Reported measurements

[measured] ZnCr2O4 (spinel): magnetic order = antiferromagnetic